Measured properties

compound & method & density [kg/m³] \\
\hline
Gd0.25Co0.75 (amorphous) & experiment & 7800 \\
Al (99.8% purity) & experiment & 2700 \\
Cu (electrotechnical grade, 293 K) & experiment & 8960 \\
Ti & experiment & 4510 \\